Li0.28Cd0.72 (printed value is electrical conductivity, 573 K) | experimental | resistivity 22 μΩ cm
Al (99.5% purity, dense, 293 K) | experimental | resistivity 2.9 μΩ cm
Mo (bulk pure metal, 295 K) | experimental | resistivity 5.3 μΩ cm
Na0.314Pb0.686 (β, 323 K) | experimental | resistivity 106 μΩ cm
Zn (P63/mmc, hcp, along c, 293 K) | experimental | resistivity 6.2 μΩ cm
Fe (commercial purity, 298 K) | experimental | resistivity 9.7 μΩ cm
Al (fcc, 573 K) | experimental | resistivity 5.8 μΩ cm
Cu0.706Zn0.294 (0% cold work, from relative conductivity) | experimental | resistivity 6 μΩ cm
Mg (P63/mmc, polycrystal, hcp, 866 K) | experimental | resistivity 14 μΩ cm
Na1.5Co2O4 (ceramic, in-plane of partly textured ceramic, 95.5% dense, 298 K) | experimental | resistivity 2400 μΩ cm
TaC (approximate, 1473 K) | experimental | resistivity 100 μΩ cm
Nb0.9V0.1 (arc-melted, annealed, 300 K) | experimental | resistivity 25 μΩ cm
Al (film, DC, vacuum-evaporated thin film on quartz) | experimental | resistivity 2.7 μΩ cm
Cu0.91Ge0.09 (annealed at 890 C for 24 h, 273 K) | experimental | resistivity 27 μΩ cm
Ag | experimental | resistivity 1.6 μΩ cm
TiSi2 (film, approximate, thin film) | experimental | resistivity 15 μΩ cm
PrB6 (zone-melted, 298 K) | experimental | resistivity 24 μΩ cm
Cu0.890Al0.110 (alloy, composition converted from wt%, 100 K) | experimental | resistivity 7.9 μΩ cm
Ce (P63/mmc, α-La type, 298 K) | experimental | resistivity 83 μΩ cm
Ti (printed as conductivity, 298 K) | experimental | resistivity 42 μΩ cm
Nd (residual resistivity subtracted, 200 K) | experimental | resistivity 46 μΩ cm
Mo (298 K) | experimental | resistivity 5.7 μΩ cm
Pb (at 0.95 of melting temperature) | experimental | resistivity 43 μΩ cm
Hf | experimental | resistivity 33 μΩ cm
Pt0.826Rh0.174 (annealed) | experimental | resistivity 18 μΩ cm
Hf (273 K) | experimental | resistivity 30 μΩ cm
Ho (along c, 298 K) | experimental | resistivity 60 μΩ cm
Fe79B16Si5 (amorphous) | experimental | resistivity 125 μΩ cm
CoFe (nominal 50% Co binary alloy) | experimental | resistivity 4 μΩ cm
Zn (polycrystal, 99.99% pure) | experimental | resistivity 6 μΩ cm
CrB | experimental | resistivity 33 μΩ cm
Cu (fcc, 293 K) | experimental | resistivity 1.7 μΩ cm